compound, source, Curie-Weiss temperature [K]
Dy2(SO4)3 (293 to 673 K), measured, -10.8
Fe (α), measured, 1100
NH4FeCl3 (fit below 80 K), measured, -2.5
Fe, measured, 1095
ErFe6Ge6, measured, 105
"GdBi (Fm-3m, NaCl type)", measured, -65
"TmFe5Al7 (I4/mmm, ThMn12 type)", measured, 109
Na2NiInF7, measured, -35
Ce3Ga2 (fit above about 73 K), measured, -40
"CeMg3 (Fm-3m, BiF3 type, Curie-Weiss fit above 200 K, along [100])", measured, -19.8
"MnIn0.4Cr1.6S4 (Fd-3m, spinel)", measured, -9
RbMnF4 (powder), measured, -14
"FeCl2(H2O)2 (along perpendicular to alpha axis (alpha in ac plane, 32° from c))", measured, 5
"EuErCuTe3 (Cmcm, KZrCuS3 type, Curie-Weiss fit 50-300 K)", measured, -4
"MnCl2 (Curie-Weiss fit, 2 to 20 K)", measured, -3
Ce(NO3)3(H2O)5, measured, -17
"Dy2Ti2O7 (Fd-3m, pyrochlore)", measured, 1.2
Yb2Se3 (90 to 293 K), measured, -63
"CuSO4(H2O)5 (paramagnetic Cu sublattice at (1/2,1/2,0) only)", measured, 0.02
Na2MnF5 (powder), measured, -91
"KO2 (I4/mmm, CaC2 type, room-temperature phase)", measured, -18
"GdCu6Al6 (I4/mmm, ThMn12 type)", measured, -22
"Tb5Si3Ge (Pnma, polycrystal, Gd5Si4 type)", measured, 205.4
"K2Cu(SO4)2(H2O)6 (powder, Curie-Weiss fit down to 0.3 K)", measured, 0.052